| compound | unit cell, experimental |
|---|---|
| CaCO3 (aragonite) | a = 4.95 Å, b = 7.956 Å, c = 5.732 Å |
| Cu5LuS4 (hexagonal) | a = 11.59 Å, c = 6.42 Å |
| SiO2 (α-quartz, regression of lattice parameter data, value at 0 C, 273 K) | a = 4.912 Å, c = 5.404 Å |
| Mo3O (cubic, anti-BiF3 type, deficit structure, assigned formula) | a = 5.549 Å |
| Rh0.481Mo0.519 (P63/mmc, hcp, annealed at 1700 C) | a = 2.756 Å, c = 4.421 Å |
| TlBa2Ca3Cu4O11 | a = 3.85 Å, c = 19.1 Å |
| TlBr0.42I0.58 (cubic) | a = 4.125 Å |
| Ca3MgSi2O8 (merwinite) | a = 13.245 Å, b = 5.293 Å, c = 9.328 Å |
| CoGeF6(H2O)6 (R-3m) | c = 9.48 Å |
| Ga4GeO8 (α) | a = 12.169 Å, b = 3.005 Å, c = 9.414 Å |
| Pt6Si5 (monoclinic) | a = 15.462 Å, b = 3.499 Å, c = 6.169 Å |
| GeS (orthorhombic) | a = 4.3 Å, b = 3.65 Å, c = 10.44 Å |